Measured properties

## Al2Si4O10(OH)2 (P-1, pyrophyllite, one-layer triclinic, mean of tetrahedral distances, for Si-O)
Lab-measured results
bond length: 1.618 Å

## LiBr (Fm-3m, NaCl structure, half the experimental lattice constant, for Li-Br)
Lab-measured results
bond length: 2.75 Å

## Na2S2O6(H2O)2 (for S-S)
Lab-measured results
bond length: 2.16 Å

## LiH (Fm-3m, rock-salt, for Li-H)
Lab-measured results
bond length: 2.04 Å

## P (Cmce, black phosphorus, orthorhombic, longer bond, between top and bottom of a layer, for P-P)
Lab-measured results
bond length: 2.244 Å

## Li (P63/mmc, hexagonal, for Li-Li)
Lab-measured results
bond length: 3.11 Å

## PuNi2 (Fd-3m, Cu2Mg type, Ni-rich, for Pu-Ni)
Lab-measured results
bond length: 2.95 Å

## Al(OH)3 (gibbsite, mean over the six bonds of site Al1, for Al-O)
Lab-measured results
bond length: 1.902 Å

## NaMnO2 (Pmmn, β, shortest of three distances in Jahn-Teller distorted octahedron, for Mn-O)
Lab-measured results
bond length: 1.91 Å

## CaPdF6 (for Pd-F)
Lab-measured results
bond length: 1.893 Å

## U (α (orthorhombic), for U-U)
Lab-measured results
bond length: 2.77 Å

## CuS (hP12, atomic positions not accurately established, for S-S)
Lab-measured results
bond length: 2.05 Å

## NiCl2(H2O)2 (C2/m, for Ni-O)
Lab-measured results
bond length: 2.089 Å

## Ne (Fm-3m, fcc, for Ne-Ne, 4 K)
Lab-measured results
bond length: 3.155 Å

## Fe (bcc, for Fe-Fe)
Lab-measured results
bond length: 2.47 Å

## Cs2Re2Cl8(H2O) (P21/c, in the Re2Cl8(H2O)2 2- ion, for Re-Re)
Lab-measured results
bond length: 2.252 Å